Reported measurements

SmCo1.4Cu3.6 (as-cast ingot) was studied experimentally, and its Curie temperature equals 273 K.
As measured, Gd0.8Th0.2Al2 is found to have a Curie temperature of 90 K.
As measured, Co0.8Fe2.2O4 (Fd-3m, spinel) is found to have a Curie temperature of 816 K.
Na5Fe2CoF14 (chiolite type) was studied experimentally, and its Curie temperature equals 94 K.
As measured, La0.968Mn0.968O3 is found to have a Curie temperature of 150 K.
Pd2MnSn (L21) was studied experimentally, and its Curie temperature equals 189 K.
As measured, La0.67Ca0.33MnO3 (float zone crystal) is found to have a Curie temperature of 262.2 K.
Y3Co11B4 was studied experimentally, and its Curie temperature equals 345 K.